When YVO4 (at 587.56 nm, along c) is measured, the refractive index is 2.2.

Researchers measured Y2O3 (at 9.993e+07 nm, microwave, at 3 GHz) and found that its refractive index is 3.4.

Researchers measured ZnSe (at 500 nm, CVD material, 298 K) and found that its refractive index is 2.7.

When Fe2O3 (hematite) is measured, the refractive index is 3.

Researchers measured Ca2Mg5Si8O22(OH)2 (at 589 nm, tremolite, single value listed for anisotropic crystal) and found that its refractive index is 1.6.

When CsTm(SO4)2(H2O)4 (P21/c, at 665 nm, greatest principal value) is measured, the refractive index is 1.6.

Researchers measured Ca2CO3F2 (at 589 nm, middle principal value) and found that its refractive index is 1.6.

When K0.011Na0.473Ca0.516Al1.516Si2.484O8 (at 589 nm, plagioclase, natural, unheated, greatest principal value) is measured, the refractive index is 1.6.